Reported measurements

- Ta2O5 (film, approximate value): static permittivity (experimental) 20
- Mg2SiO4 (ceramic, forsterite, microwave frequency, sintered at 1450 C): static permittivity (experimental) 6.8
- PbO (298 K): static permittivity (experimental) 26
- SrTiO3 (cubic perovskite, 298 K): static permittivity (experimental) 300
- Ba3MgNb2O9 (ceramic, perovskite, 2 mol% Mn added, at 9.9 GHz): static permittivity (experimental) 32
- Al2SiO4F2 (topaz, along c): static permittivity (experimental) 6.3
- CaF2 (at 8.1 GHz, 300 K): static permittivity (experimental) 6.8
- CdSe (clamped, high frequency, in the basal plane): static permittivity (experimental) 9.3
- PbTe (from infrared measurement, 298 K): static permittivity (experimental) 450
- LiNbO3 (R3c, along c): static permittivity (experimental) 30
- LiBr (290 K): static permittivity (experimental) 13
- Sm2O3 (film): static permittivity (experimental) 15